composition	unit cell (measured)
NdCrO3 (perovskite, cubic or pseudocubic cell)	a = 3.83 Å
NdCo4B (P6/mmm, CeCo4B type, 298 K)	a = 5.08 Å
Cu2HgSnS4 (I-42m, velikite, stannite type)	a = 5.55 Å, c = 10.91 Å
PbCr2S4 (hexagonal)	c = 3.48 Å
CuDy3GeS7 (hexagonal)	a = 9.87 Å
SeZnO3 (powder, orthorhombic perovskite, 298 K)	a = 5.92 Å, b = 7.67 Å, c = 5.04 Å
Gd5Ge2Si1.54Sn0.46 (powder, Gd5Si4 type, orthorhombic type I, 100 K)	a = 7.54 Å, b = 14.84 Å, c = 7.82 Å
SiO2 (ITQ-3 (ITE), porosil framework, may contain organic template)	a = 20.6 Å, b = 9.7 Å, c = 19.6 Å
TlBa2Ca2Cu3O9 (Tl-1223)	c = 15.92 Å
FeP (MnP type)	a = 5.79 Å, b = 5.19 Å, c = 3.1 Å
PtSn2 (Fm-3m, fluorite type (C1), 298 K)	a = 6.43 Å
RuP2	a = 5.12 Å, b = 5.89 Å, c = 2.87 Å
GaPd (P213, FeSi type)	a = 4.89 Å
NiZr (orthorhombic)	a = 3.28 Å
Ho2O3 (Ia-3, D5_3 (bixbyite type))	a = 10.6 Å
SiC (4H)	a = 3.07 Å, c = 10.05 Å